Laboratory data

Q: What linear thermal expansion coefficient has been measured for Th0.583Sm0.417O1.7915 (mean, solid solution, 298 to 2000 K)?
A: 11 10⁻⁶/K.